Values from experiment

## C (amorphous, glassy carbon, 293 K)
Measured results
linear thermal expansion coefficient: 3.1 10⁻⁶/K

## KI (700 K)
Measured results
linear thermal expansion coefficient: 59 10⁻⁶/K

## Zn (polycrystal, cast, approximate, 298 K)
Measured results
linear thermal expansion coefficient: 30 10⁻⁶/K

## Ni (273 K)
Measured results
linear thermal expansion coefficient: 12.55 10⁻⁶/K

## Be (along c, 291 to 593 K)
Measured results
linear thermal expansion coefficient: 11 10⁻⁶/K

## CdTe (polycrystal, chemical vapour deposited)
Measured results
linear thermal expansion coefficient: 5.9 10⁻⁶/K

## Na (bcc, 298 K)
Measured results
linear thermal expansion coefficient: 69.6 10⁻⁶/K

## Yb (293 K)
Measured results
linear thermal expansion coefficient: 24.6 10⁻⁶/K

## Mg (673 K)
Measured results
linear thermal expansion coefficient: 28.9 10⁻⁶/K

## Al6Si2O13 (mullite, 298 to 1073 K)
Measured results
linear thermal expansion coefficient: 5 10⁻⁶/K

## Mg (99.9+ purity, 293 K)
Measured results
linear thermal expansion coefficient: 25.2 10⁻⁶/K

## Cu (Fm-3m, fcc, 298 to 773 K)
Measured results
linear thermal expansion coefficient: 18.5 10⁻⁶/K